Laboratory data

composition & method & core-level binding energy [eV] \\
\hline
Pt (4f7/2, bulk Pt, for Pt) & experiment & 71.5 \\
Sr(NO3)2 (3d5/2, for Sr) & experiment & 135.6 \\
Re (4f7/2, for Re) & experiment & 41 \\
Se (3p3/2, from valence band top, for Se) & experiment & 160.7 \\
Rb (3d3/2, for Rb) & experiment & 112 \\
Sb (3d5/2, for Sb) & experiment & 528.1 \\
Zn (2p1/2, for Zn) & experiment & 1045.1 \\
CsI (3p3/2, for I) & experiment & 875.3 \\
Mg0.23Zn0.77O (P63mc, film, wurtzite, 2p, for Mg) & experiment & 49.3 \\
Th (4f7/2, for Th) & experiment & 333.2 \\
K (3p1/2, relative to Fermi level, for K) & experiment & 18.3 \\
Ce (3d3/2, for Ce) & experiment & 902.4 \\